Measured properties

In the laboratory, InGaCuO4 (R-3m, (1,1)-type) shows a unit cell of a = 3.355 Å.